Reported measurements

composition, source, shear modulus [GPa]
"Ca3Al2Si3O12 (grossular, garnet, 99 mol% grossular, 298 K)", lab-measured, 108.9
"Fe2O3 (R-3c, α-alumina structure, dislocation shear modulus from single-crystal stiffnesses, not isotropic average, 300 K)", lab-measured, 88.2
"Pb(Zn0.3333Nb0.6667)0.92Ti0.08O3 (Hill average from multidomain crystal constants, tentative data)", lab-measured, 24
"Fe (polycrystal, averaged literature data, extrapolated to 0 K with empirical linear temperature law, 0 K)", lab-measured, 85.32
"SnO2 (P42/mnm, rutile, Hill average from single-crystal constants, 298 K)", lab-measured, 101.67
KBr, lab-measured, 7.9
"C (Fd-3m, film, diamond, ultrananocrystalline film, low density, softened by grain boundaries)", lab-measured, 195
"CaSO4 (anhydrite, isotropic polycrystal average)", lab-measured, 29.1